Experimental results

[experimental] SiC (F-43m, 3C, approximate, 300 K): optical gap = 2.2 eV
[experimental] AlSb (F-43m, zincblende, optical absorption, 298 K): optical gap = 1.52 eV
[experimental] CdGeAs2 (I-42d, chalcopyrite, direct, absorption, 115 K): optical gap = 0.61 eV
[experimental] Cu2O (optical absorption spectrum): optical gap = 2.05 eV
[experimental] Ge2Sb2Te5 (amorphous): optical gap = 0.7 eV
[experimental] ZnSe (F-43m, zincblende): optical gap = 2.58 eV
[experimental] CdS (film, hexagonal, direct, annealed 1 h in air at 300 C, transmittance): optical gap = 2.46 eV
[experimental] ZnO (film, as-grown by PLD, high carrier concentration, transmittance, 298 K): optical gap = 3.6 eV
[experimental] Si0.86H0.14 (amorphous, film, a-Si:H, 14 at.% H, deposited at 200 C, unannealed, Tauc plot): optical gap = 1.72 eV
[experimental] BiOBr (indirect, from absorption edge): optical gap = 2.7 eV
[experimental] La0.8Ca0.2Cr0.84Co0.1Fe0.06O3 (direct, UV-vis absorption): optical gap = 2.29 eV
[experimental] AlN (P63mc, film, wurtzite, approximate, free A/C exciton absorption edge for E perpendicular to c, c-oriented film on Si, spectroscopic ellipsometry, in the basal plane): optical gap = 6.15 eV
[experimental] CdGeAs2 (amorphous, photon energy where absorption coefficient is 100 cm-1, optical absorption, 300 K): optical gap = 0.8 eV
[experimental] Cu2ZnSnSe4 (film, solar cell absorber, linear extrapolation, quantum efficiency edge): optical gap = 0.98 eV
[experimental] Hg0.835Cd0.165Te (degenerate n-type, Burstein-Moss shifted, effective donors 4e16 cm-3, infrared transmission, 150 K): optical gap = 0.1 eV
[experimental] ZnS (P63mc, wurtzite, optical absorption edge, in the basal plane): optical gap = 3.69 eV
[experimental] CdS (film, mixed cubic-hexagonal polytype, as-deposited, chemical bath deposition, optical transmission/reflectance): optical gap = 2.42 eV
[experimental] Fe2O3 (R-3c, powder, hematite, indirect, absorption edge at 600 nm, diffuse reflectance): optical gap = 2.06 eV
[experimental] CuInSe2 (film, chalcopyrite, direct allowed transitions, p-type polycrystalline film, approximate, optical absorption): optical gap = 1.0 eV
[experimental] SnO2 (film, sputtered transparent conducting film): optical gap = 4.1 eV
[experimental] CdTe (film, cubic, GCT post-growth treated, 10 ppm I in bath, optical absorption, 298 K): optical gap = 1.49 eV
[experimental] CdS (film, In-doped, spray-deposited at 490 C): optical gap = 2.44 eV
[experimental] ZnO (film, direct, annealed sputtered film, optical absorption): optical gap = 3.26 eV
[experimental] Rb2Fe4Se5 (direct, approximate, semiconducting phase of phase-separated crystal, spectroscopic ellipsometry): optical gap = 0.45 eV